NiS (at 546 nm, millerite, approximate, in air, maximum over crystal orientations) | measured | reflectance 56 %
V7S8 (P3221, at 589 nm, eliopoulosite, ordinary ray, natural mineral with minor Ni, Fe, Co, Mo, in the basal plane) | measured | reflectance 40 %
Fe (at 600 nm, bulk metal, 298 K) | measured | reflectance 57.5 %
Pt (red light, exact wavelength not stated; polished surface) | measured | reflectance 66.3 %
CuNiSbS3 (P212121, at 400 nm, lapieite, R2, polished section) | measured | reflectance 32.1 %
Ni9Sb2S8 (P4/mmm, at 400 nm, tučekite, R2, polished section, natural mineral with minor Fe, Co) | measured | reflectance 38.2 %
Cu5AgPbS4 (at 580 nm, furutobeite, R1 polarisation) | measured | reflectance 34.8 %
TiFe2O4 (Fd-3m, at 546 nm, ulvöspinel, in air, synthetic material) | measured | reflectance 15.4 %
SnS (Pnma, at 580 nm, herzenbergite, R2, higher of two polarisations) | measured | reflectance 47.6 %
C (at 1e+06 nm, diamond, at 300 GHz, partly sample-dependent) | measured | reflectance 17 %
Zn (at 4000 nm) | measured | reflectance 96.2 %
Zn (at 589 nm) | measured | reflectance 74 %
Ag (film, at 400 nm, normal incidence, mirror coating) | measured | reflectance 95.6 %
NiAs2 (Pnnm, polycrystal, at 1000 nm, rammelsbergite, mean, unpolarised, in air) | measured | reflectance 53 %
Bi (at 625 nm, native bismuth, unpolarised, mean of many mineral grains) | measured | reflectance 65.7 %
Ag2HgS2 (P21/c, at 700 nm, imiterite, R2, higher of two polarised values) | measured | reflectance 29.4 %
Au2.89Ag0.29Hg1.99 (P63/mmc, at 589 nm, weishanite) | measured | reflectance 81.03 %
AlAg2 (at 578 nm) | measured | reflectance 71.9 %
Al (at 2000 nm) | measured | reflectance 95 %
VS4 (C2/c, at 640 nm, patronite, R2, maximum of anisotropic section) | measured | reflectance 29.6 %
Fe (at 190.7 nm) | measured | reflectance 35.8 %
C (P63/mmc, at 600 nm, graphite, in the basal plane) | measured | reflectance 22.5 %
TlBr (at 172800 nm, reststrahlen peak maximum, 298 K) | measured | reflectance 91 %
ZnSe (at 45700 nm, reststrahlen peak maximum, 298 K) | measured | reflectance 88 %